By experiment, one obtains for Au (291 K) a thermal conductivity of 292 W/(m K).
By experiment, one obtains for C (monolayer, graphene, suspended single layer, in the basal plane, 500 K) a thermal conductivity of 710 W/(m K).
Measurements on Ta (Im-3m, bcc (A2), 293 K) yield a thermal conductivity of 57 W/(m K).
Measurements on Pt0.826Rh0.174 yield a thermal conductivity of 38 W/(m K).
By experiment, one obtains for S (100 K) a thermal conductivity of 0.6 W/(m K).
By experiment, one obtains for Cu2O (cuprite, 360 K) a thermal conductivity of 4.9 W/(m K).
By experiment, one obtains for Au (300 K) a thermal conductivity of 317 W/(m K).
By experiment, one obtains for CaMgSiO4 (monticellite, 298 K) a thermal conductivity of 3.2 W/(m K).